Laboratory data

Experiment gives KBO2 (hexagonal) a melting point of 950 °C.
Experiments find that InAs (F-43m, zinc blende) has a melting point of 936 °C.
Experiments find that LiK2BP2O8 (monoclinic, congruency not established) has a melting point of 627 °C.
Experiments find that Hg2Au (incongruent) has a melting point of 124 °C.
Experiment gives KOH a melting point of 406 °C.
Experiments find that Gd has a melting point of 1310 °C.
Experiment gives NaOH a melting point of 318 °C.
Experiment gives InI2 a melting point of 212 °C.